Laboratory data

Cu2O (Pn-3m, cuprite) | measured | Young's modulus 30.12 GPa
Co (293 K) | measured | Young's modulus 215 GPa
MgF2 | measured | Young's modulus 139 GPa
Al2O3 (ceramic, pressureless sintered) | measured | Young's modulus 343 GPa
As (rhombohedral) | measured | Young's modulus 75.8 GPa
ZrO2 | measured | Young's modulus 172 GPa
Be (polycrystal, extruded) | measured | Young's modulus 304 GPa
Cu (polycrystal, drawn wire) | measured | Young's modulus 122.1 GPa
Si (Fd-3m, diamond, along [110]) | measured | Young's modulus 175 GPa
Si3N4 (ceramic, sintered) | measured | Young's modulus 310.3 GPa
U (orthorhombic, 298 K) | measured | Young's modulus 208 GPa
Dy (polycrystal) | measured | Young's modulus 64.4 GPa
Hg0.7Cd0.3Te (film, MBE-grown) | measured | Young's modulus 50 GPa
Co0.4989Al0.4989 (Pm-3m, polycrystal, B2, 298 K) | measured | Young's modulus 296 GPa
Y2O3 (298 K) | measured | Young's modulus 175 GPa
NbC | measured | Young's modulus 550 GPa
Al2O3 (R-3c, polycrystal, α, commercial fibre, >99% pure, about 97% dense) | measured | Young's modulus 373 GPa
Fe2B | measured | Young's modulus 290 GPa
Ti (polycrystal, commercially pure, annealed) | measured | Young's modulus 103 GPa
ZnSe (polycrystal, vapor deposited, 298 K) | measured | Young's modulus 70 GPa
PbSe (Fm-3m, clausthalite) | measured | Young's modulus 66.9 GPa
W (Im-3m, bcc) | measured | Young's modulus 392.27 GPa
InP (F-43m, zincblende, along [001]) | measured | Young's modulus 61 GPa
Si (film, polysilicon, deposited at 620 °C) | measured | Young's modulus 151 GPa